Laboratory data

- Sb (at 431 nm, bulk metal): refractive index (experimental) 1.16